Researchers measured Li2(OH)(NO3) (incongruent) and found that its melting point is 195 °C.
Researchers measured WC (approximate) and found that its melting point is 2867 °C.
When MgAl2O4 is measured, the melting point is 2115 °C.
Researchers measured Dy2O3 and found that its melting point is 2340 °C.
Researchers measured CuInSe2 and found that its melting point is 986 °C.
When MgAl2O4 (approximate) is measured, the melting point is 2130 °C.
Researchers measured I and found that its melting point is 113.4 °C.
When KBrO3 is measured, the melting point is 350 °C.
Researchers measured Am2O3 and found that its melting point is 2205 °C.
When Ag0.497Pd0.503 (melting point or solidus) is measured, the melting point is 1340 °C.
Researchers measured Cu2ZnSiS4 (incongruent) and found that its melting point is 1123 °C.
Researchers measured BiF5 (I4/m, tetragonal) and found that its melting point is 154 °C.
When As2P2S7 (incongruent (peritectic), approximate) is measured, the melting point is 400 °C.
When Tb is measured, the melting point is 1360 °C.
When FeAs (orthorhombic) is measured, the melting point is 1050 °C.
When Tl3PdCl5 is measured, the melting point is 315 °C.